InP (for Fe) was studied experimentally, and its defect level below the conduction band equals 0.65 eV.
As measured, GaP (F-43m, zincblende, donor, P site, for O) is found to have a defect level below the conduction band of 0.896 eV.
CaF2 (2+ ground state, optical photoionization threshold, for Dy, 298 K) was studied experimentally, and its defect level below the conduction band equals 1.76 eV.
As measured, Si (electron- or gamma-irradiated, for divacancy) is found to have a defect level below the conduction band of 0.39 eV.
As measured, Si (donor, approximate value, for Au) is found to have a defect level below the conduction band of 0.7 eV.
As measured, Si (donor, ionization energy, for P) is found to have a defect level below the conduction band of 0.045 eV.
As measured, CdTe (shallow donor, for In) is found to have a defect level below the conduction band of 0.01 eV.
As measured, Si (for vacancy-oxygen complex) is found to have a defect level below the conduction band of 0.16 eV.
As measured, CdTe (donor, for In) is found to have a defect level below the conduction band of 0.01 eV.
Si (electron trap in n-type, DLTS activation energy, site not established, for Ir) was studied experimentally, and its defect level below the conduction band equals 0.27 eV.
As measured, GaAs (F-43m, zincblende, donor, for Sn) is found to have a defect level below the conduction band of 0.006 eV.
As measured, LiNbO3 (small electron polaron, thermal depth, reduced near-stoichiometric crystal, for Nb on Li antisite) is found to have a defect level below the conduction band of 0.7 eV.
As measured, Si (nitrogen-related deep level, possibly nitrogen-vacancy complex, for N) is found to have a defect level below the conduction band of 0.2 eV.
As measured, Si (B-implanted and 12 MeV electron-irradiated Si-SiO2 structure, for divacancy) is found to have a defect level below the conduction band of 0.21 eV.
As measured, Ga2O3 (C2/m, β, Ga site, likely assignment, thermal activation energy, for Fe) is found to have a defect level below the conduction band of 0.78 eV.
Si (acceptor, for oxygen-vacancy pair) was studied experimentally, and its defect level below the conduction band equals 0.17 eV.